MgO (polycrystal, hot-pressed) | experimental | Young's modulus 332 GPa
Al0.1CoCrFeNi (polycrystal, fcc, cold-rolled 50%, textured, along transverse direction) | experimental | Young's modulus 177 GPa
VC (Fm-3m, B1) | experimental | Young's modulus 434 GPa
Sr | experimental | Young's modulus 17 GPa
VC (Fm-3m, NaCl type) | experimental | Young's modulus 430 GPa
B4C (rhombohedral) | experimental | Young's modulus 441 GPa
NiAl (Pm-3m, B2, along [001], 298 K) | experimental | Young's modulus 88 GPa
Cu (293 K) | experimental | Young's modulus 118 GPa
V (298 K) | experimental | Young's modulus 133 GPa
Ni (microscale structure) | experimental | Young's modulus 185 GPa
Pr (α, 298 K) | experimental | Young's modulus 37 GPa
SiC (whisker, along whisker axis) | experimental | Young's modulus 480 GPa
Al2O3 (ceramic, 4% porosity, 99.7% purity, 3 um grains) | experimental | Young's modulus 358 GPa
Fe (whisker) | experimental | Young's modulus 200 GPa
Al2O3 (R-3c, sapphire, along c) | experimental | Young's modulus 460 GPa
Pb (polycrystal, rolled) | experimental | Young's modulus 16 GPa
Al67Ti25Cr8 (Pm-3m, L1_2) | experimental | Young's modulus 168 GPa
Nb0.75Zr0.25 (polycrystal, 0.25 mm wire, 77 K) | experimental | Young's modulus 77 GPa
MgF2 (P42/mnm) | experimental | Young's modulus 137 GPa
W (Im-3m, bcc, monocrystalline filament, 298 K) | experimental | Young's modulus 402 GPa
Cd (373 K) | experimental | Young's modulus 58 GPa
Cu (polycrystal, standard annealed copper wire) | experimental | Young's modulus 117 GPa
Ni (polycrystal, nanocrystalline electrodeposit, grain size 96 nm) | experimental | Young's modulus 229 GPa
Mo | experimental | Young's modulus 324 GPa